Values from experiment

composition	linear thermal expansion coefficient (measured) [10⁻⁶/K]
C (P63/mmc, graphite, pseudo-crystal pyrolytic graphite, in the basal plane, 798 K)	0.4
Ti2SC (211 MAX phase, along a)	8.5
LiBr (Fm-3m, rocksalt, 293 K)	49.5
Si3N4 (ceramic, mean coefficient)	2.35
NdNbO4 (fergusonite)	10.3
Mg (473 K)	29.1
Al (99.0% purity, 293 to 473 K)	23.6
HfW2O8 (P213, α, 90 to 300 K)	-8.8
SrSO4 (celestine, along c, 298 K)	14.9
TiO2 (tetragonal, in the basal plane)	7.19
SiO2 (amorphous, vitreous, 293 to 1523 K)	0.5
Ni (293 to 473 K)	13.5
La (293 K)	5.2
Ta (773 K)	6.8
SiC (β (cubic), 573 K)	4.5
Cr (film, electrodeposited coating)	7.4
Ir (1273 K)	7.8
TiB2 (polycrystal, 298 to 1273 K)	7.5
Re (8 K)	0.011
CuGaSe2 (I-42d, chalcopyrite, along c)	5
Si (face-centered cubic, 298 to 1073 K)	3.59
Nb (annealed, mean over range, 293 to 1273 K)	8.5
SiO2 (quartz, trigonal, along c)	9
As (in the basal plane, 298 K)	3.3